Laboratory data

In the laboratory, Fe (approximate value) shows a heat capacity of 24.6 J/(mol K).